Values from experiment

Researchers measured W and found that its bulk modulus is 322 GPa. When Ti3GeC2 (MAX phase) is measured, the bulk modulus is 197 GPa. When Mg2SiO4 (orthorhombic, adiabatic) is measured, the bulk modulus is 128 GPa. When AgCl (derived from single-crystal elastic constants, 295 K) is measured, the bulk modulus is 43.4 GPa. Researchers measured MgCaSrYbZn (amorphous) and found that its bulk modulus is 17.5 GPa. When Si3N4 (α) is measured, the bulk modulus is 228.5 GPa. When AgCl (Fm-3m) is measured, the bulk modulus is 44 GPa. Researchers measured PbSe (cubic, from single-crystal elastic constants) and found that its bulk modulus is 54 GPa.